Laboratory data

Researchers measured Pb(NCS)2 and found that its unit cell is a = 9.661 Å, b = 6.544 Å, c = 8.253 Å.